[measured] Bi12SiO20 (photocarriers, dc field 5.6 kV/cm, drift, 294 K): electron mobility = 0.0089 cm²/(V s)
[measured] In2Te3 (β, n-type, 300 K): electron mobility = 50 cm²/(V s)
[measured] Al0.22Ga0.78As (film, 1.4e+15 carriers per cm³, Si-doped, MBE-grown, Hall, 298 K): electron mobility = 3870 cm²/(V s)
[measured] In2S3: electron mobility = 17.6 cm²/(V s)